Values from experiment

According to lab measurements, HfBe2 (P6/mmm, AlB2 type) has a unit cell of a = 3.79 Å, c = 3.16 Å.
According to lab measurements, La0.2Sr0.8Co0.2Fe0.8O3 (Pm-3m, ceramic, cubic perovskite, oxygen-deficient, O content 3-delta) has a unit cell of a = 3.82 Å.
According to lab measurements, CePd0.9Ga3.1 (I4/mmm, BaAl4 type) has a unit cell of a = 4.3 Å, c = 10.52 Å.
According to lab measurements, CdTm2S4 (Fd-3m, spinel) has a unit cell of a = 11.09 Å.
In the laboratory, TiB (B27, FeB type) shows a unit cell of a = 6.11 Å, b = 3.05 Å, c = 4.56 Å.
According to lab measurements, CuB2O4 (I-42d, tetragonal) has a unit cell of a = 11.53 Å, c = 5.61 Å.
In the laboratory, Ti4AlN2.89 (P63/mmc, powder, Ti4AlN3 type, P63/mmc) shows a unit cell of a = 2.99 Å, c = 23.4 Å.
In the laboratory, Tl (Im-3m, β, cubic) shows a unit cell of a = 3.88 Å.
According to lab measurements, U2N3 (P-3m1, hexagonal La2O3 type, surface reaction layer on uranium, N content not verified) has a unit cell of a = 3.69 Å, c = 5.83 Å.
According to lab measurements, Cu2BaGeSe4 (trigonal) has a unit cell of a = 6.5 Å.
In the laboratory, Sb2O5(H2O)3.51 (powder, crystalline antimonic acid (cubic), dried at room temperature) shows a unit cell of a = 10.39 Å.
According to lab measurements, Mg3SiO4F2 (norbergite, natural mineral, some OH replacing F) has a unit cell of b = 10.27 Å, c = 4.71 Å.
According to lab measurements, KCaPO4 (β, phase stable above 705 C) has a unit cell of a = 9.74 Å, b = 7.61 Å, c = 5.48 Å.
According to lab measurements, FeScSi2 has a unit cell of a = 5.12 Å, b = 18.93 Å, c = 14.3 Å.
According to lab measurements, Hg0.8Mn0.2Ba2CuO4.2 (powder, 1201) has a unit cell of a = 3.89 Å, c = 9.34 Å.
According to lab measurements, CuPb13Sb7S24 (meneghinite, orthorhombic, 24-fold superstructure along c) has a unit cell of a = 11.36 Å, b = 24.06 Å, c = 99.08 Å.
In the laboratory, SiO2 (β-quartz, 848 K) shows a unit cell of a = 4.99 Å, c = 5.45 Å.
According to lab measurements, PbUF6 (P63/mmc, LaF3 type (tysonite)) has a unit cell of a = 4.18 Å, c = 7.35 Å.
In the laboratory, Cu9S5 (digenite) shows a unit cell of a = 27.85 Å.
In the laboratory, PbMnO2.75 (powder, monoclinic perovskite-related) shows a unit cell of a = 32.23 Å, b = 3.83 Å, c = 35.67 Å.
According to lab measurements, AlFe3 (body-centred cubic superlattice, ordered, 2-atom subcell) has a unit cell of a = 2.89 Å.
According to lab measurements, Pd0.9Pt0.1 (powder, fcc, 298 K) has a unit cell of a = 3.89 Å.
In the laboratory, Nd2CuO4 (I4/mmm, Nd2CuO4 type) shows a unit cell of a = 3.94 Å, c = 12.17 Å.
In the laboratory, HfH1.70 (Fm-3m, cubic, CaF2 type, 63.0 at.% H) shows a unit cell of a = 4.71 Å.